Experiment gives BaFeO2F (R-3m, 15R) a unit cell of a = 5.766 Å, c = 35.715 Å. Experiments find that BiFeO3 (R3c, ceramic, rhombohedrally distorted perovskite, 298 K) has a unit cell of a = 5.579 Å, c = 13.869 Å. Experiments find that InSb (F-43m, zincblende, 300 K) has a unit cell of a = 6.46 Å. Experiments find that PuAl3 (hexagonal) has a unit cell of a = 6.08 Å, c = 14.4 Å. Experiments find that Ba (bcc, 293 K) has a unit cell of a = 5.025 Å. Experiments find that Rb3C60 (fcc) has a unit cell of a = 14.384 Å. Experiments find that NaLaSr3(PO4)3F (P-3, belovite-(La)) has a unit cell of a = 9.647 Å, c = 7.17 Å. Experiments find that BaCuLaSmO5 (P4/mbm) has a unit cell of a = 6.743 Å, c = 5.836 Å.